Reported measurements

In the laboratory, VN (fcc δ) shows a density of 6.1 g/cm³.

According to lab measurements, Be (P63/mmc, hcp, X-ray density, 298 K) has a density of 1.8 g/cm³.

In the laboratory, CaCO3 (Pnma, powder, aragonite) shows a density of 2.9 g/cm³.

According to lab measurements, Ba(Gd0.5Sb0.5)O3 (perovskite-type) has a density of 7.2 g/cm³.

In the laboratory, Al2O3 (γ) shows a density of 3.6 g/cm³.

According to lab measurements, SrSn2Se4 (orthorhombic, calculated from X-ray cell) has a density of 5.2 g/cm³.

According to lab measurements, SiO2 (amorphous, vitreous silica, fibre) has a density of 2.2 g/cm³.

In the laboratory, Au9In4 (P-43m, Al4Cu9 type) shows a density of 16 g/cm³.

In the laboratory, Te (298 K) shows a density of 6.2 g/cm³.

According to lab measurements, CaMn4Si5O14(OH)2(H2O) (P-1, santaclaraite, calculated from X-ray cell) has a density of 3.4 g/cm³.

In the laboratory, LiAlSi4O10 (Pc, petalite) shows a density of 2.4 g/cm³.

According to lab measurements, Ti3SnC2 (312 MAX phase, theoretical density from lattice parameters) has a density of 6 g/cm³.

In the laboratory, BeSe shows a density of 4.3 g/cm³.

According to lab measurements, Ag4Sn (Mg type (hP2)) has a density of 10 g/cm³.

According to lab measurements, Ca (Im-3m, bcc, 753 K) has a density of 1.5 g/cm³.

In the laboratory, Ag2Te (P21/c, hessite, calculated from X-ray cell) shows a density of 8.4 g/cm³.